Values from experiment

By experiment, one obtains for TiC (1373 K) a Vickers hardness of 200 kgf/mm².
Measurements on FeAsS (arsenopyrite, natural, porphyroblasts in rock) yield a Vickers hardness of 1200 kgf/mm².
By experiment, one obtains for NbB2 (VHN50) a Vickers hardness of 2200 kgf/mm².
By experiment, one obtains for Pu (99.9% pure) a Vickers hardness of 260 kgf/mm².
By experiment, one obtains for HfC a Vickers hardness of 2913 kgf/mm².
By experiment, one obtains for MoSi2 (ceramic, hot-pressed) a Vickers hardness of 950 kgf/mm².
By experiment, one obtains for Mo0.829Ta0.171 (411 K) a Vickers hardness of 308 kgf/mm².
Measurements on Pd11Te2Se2 (Fd-3m, miessiite, 100 g load) yield a Vickers hardness of 362 kgf/mm².
By experiment, one obtains for KBr (Fm-3m, NaCl structure, bulk value, 200 g load) a Vickers hardness of 9 kgf/mm².
Measurements on W2B (tetragonal, microhardness) yield a Vickers hardness of 2420 kgf/mm².
By experiment, one obtains for Ta (polycrystal, HV 10, sintered, rolled to 2.6 mm, annealed 1160 °C 30 min) a Vickers hardness of 111 kgf/mm².
Measurements on Fe3C (cementite) yield a Vickers hardness of 1100 kgf/mm².
Measurements on Fe3O4 (Fd-3m, magnetite, average, 100 g load) yield a Vickers hardness of 592 kgf/mm².
By experiment, one obtains for DyB66 (polycrystal, 200 g load) a Vickers hardness of 3840 kgf/mm².
Measurements on Nb5Si3 yield a Vickers hardness of 1460 kgf/mm².
By experiment, one obtains for Ru (P63/mmc, hcp, annealed) a Vickers hardness of 220 kgf/mm².
Measurements on Lu (P63/mmc, hcp) yield a Vickers hardness of 44 kgf/mm².
Measurements on Al2O3 (20 g load) yield a Vickers hardness of 2600 kgf/mm².
Measurements on Cr2N (HV 0.05 (50 gf load)) yield a Vickers hardness of 1580 kgf/mm².
Measurements on Zr70Al10Ni20 (amorphous, bulk metallic glass) yield a Vickers hardness of 432 kgf/mm².
Measurements on MgO (ceramic, dense, fine-grained) yield a Vickers hardness of 600 kgf/mm².
By experiment, one obtains for Au (HV0.1 (0.1 kgf load)) a Vickers hardness of 32 kgf/mm².
Measurements on Fe4Mo2C yield a Vickers hardness of 1070 kgf/mm².
Measurements on Ru (polycrystal, hot forged) yield a Vickers hardness of 390 kgf/mm².